composition & method & electron mass [m_e] \\
\hline
Si (single averaged value, six minima) & experiment & 0.32 \\
Ge (transverse, 300 K) & experiment & 0.082 \\
CdSe (density-of-states) & experiment & 0.13 \\
InSb (approximate, from Fermi level in degenerate n-type at low temperature, nonparabolicity neglected) & experiment & 0.016 \\
GaAs (F-43m, zincblende, density-of-states, 77 K) & experiment & 0.067 \\
AlSb (F-43m, (100) minimum, transverse) & experiment & 0.25 \\
InP (300 K) & experiment & 0.077 \\
Ge (approximate, transverse, 298 K) & experiment & 0.082 \\
RbI (Fm-3m, rock salt, polaron mass) & experiment & 0.72 \\
GaN (P63mc, 6e+19 carriers per cm³, wurtzite, perpendicular to c, n-type, heavily doped, transverse) & experiment & 0.22 \\
CdTe (zincblende) & experiment & 0.1 \\
GaP (conductivity mass, X minimum, n-type) & experiment & 0.37 \\
InAs (weighted average over directions) & experiment & 0.023 \\